Laboratory data

Measurements on Zn0.9Co0.1O (film, Zn 2p3/2, nominal composition, sputtered at 30 W, C 1s at 285 eV, for Zn) yield a core-level binding energy of 1022.4 eV.
Measurements on KAsF6 (2p3/2, for As) yield a core-level binding energy of 1330 eV.
Measurements on LiCl (2s, for Cl) yield a core-level binding energy of 270.7 eV.
By experiment, one obtains for PdO2 (film, 3d5/2, component in Pd-doped SnO2 film heat-treated at 120 C, for Pd) a core-level binding energy of 338 eV.
By experiment, one obtains for CeO2 (O 1s, referenced to adventitious C 1s at 284.6 eV, for O) a core-level binding energy of 529.1 eV.
By experiment, one obtains for Al (2s, relative to Fermi level, for Al) a core-level binding energy of 117.8 eV.
Measurements on In2O3 (3d3/2, for In) yield a core-level binding energy of 453 eV.
By experiment, one obtains for WC (4f7/2, for W) a core-level binding energy of 31.5 eV.
By experiment, one obtains for Pr (N3, for Pr) a core-level binding energy of 218 eV.
By experiment, one obtains for C3N4 (powder, graphitic, C 1s, sp2-bonded C, nanosheet powder, adventitious C 1s at 284.8 eV, for C) a core-level binding energy of 288.3 eV.
Measurements on Ru (3p3/2, for Ru) yield a core-level binding energy of 461 eV.
By experiment, one obtains for (Ta2O5)0.85(TiO2)0.15 (film, 2p3/2, for Ti) a core-level binding energy of 458.7 eV.